- Bi (film, thin film): superconducting temperature (measured) 6.154 K
- La1.79Sr0.21CuO4 (polycrystal, tetragonal, onset): superconducting temperature (measured) 30 K